Values from experiment

| compound | unit cell, experimental |
|---|---|
| RbCuZnS2 (tetragonal) | a = 3.958 Å |
| Pb16Sb10S31 (orthorhombic) | a = 14.24 Å, b = 25.5 Å, c = 4.04 Å |
| Mg2Ni (P6222, Mg2Ni type) | a = 5.19 Å, c = 13.21 Å |
| Hg3S2Cl2 (γ (kenhsuite), orthorhombic, metastable phase) | c = 9.108 Å |
| Al4(PO4)3(OH)3 (trolleite, monoclinic) | c = 7.178 Å |
| CePdSi3 (I4mm, BaNiSn3 type) | a = 4.33 Å, c = 9.631 Å |
| Co2As | a = 5.989 Å, b = 10.373 Å, c = 3.582 Å |
| Ag3Bi7S12 (benjaminite) | a = 13.25 Å, b = 4.05 Å, c = 20.25 Å |
| Al9N7O3 (27R) | c = 72.24 Å |
| Pb0.5Fe3(SO4)2(OH)6 (plumbojarosite, trigonal) | a = 7.319 Å |
| AgF (Fm-3m, rocksalt, 298 K) | a = 4.92 Å |
| Ca5(PO4)3(OH) (hydroxylapatite, synthetic) | c = 6.884 Å |